As measured, Cu (fcc, monovacancy term of two-exponential fit, for Cu) is found to have an activation energy of diffusion of 200 kJ/mol.
As measured, Cu (for Co, 640 to 848 K) is found to have an activation energy of diffusion of 214 kJ/mol.
As measured, Ta (for Ta) is found to have an activation energy of diffusion of 425 kJ/mol.
Ag0.97Ge0.03 (polycrystal, for Ag, 973 to 1123 K) was studied experimentally, and its activation energy of diffusion equals 189.7 kJ/mol.
Au (polycrystal, for Fe, 973 to 1323 K) was studied experimentally, and its activation energy of diffusion equals 172.5 kJ/mol.
Ti (polycrystal, β, first (high-Q) term of two-exponential fit, for V, 1173 to 1813 K) was studied experimentally, and its activation energy of diffusion equals 257.5 kJ/mol.
As measured, Ag0.9584Cu0.0416 (polycrystal, for Ag, 973 to 1163 K) is found to have an activation energy of diffusion of 195.1 kJ/mol.
Fe (α, chemical diffusion, about 0.7 at% Ti, for Ti, 1348 to 1498 K) was studied experimentally, and its activation energy of diffusion equals 248 kJ/mol.